NaNH4SeO4(H2O)2 (II, Na(II)-O10', for Na-O, 148 K) | lab-measured | bond length 2.4 Å